Laboratory data

By experiment, one obtains for ZnO (donor, Zn_i 0/+, bulk, for Zn interstitial) a defect level below the conduction band of 0.9 kcal/mol.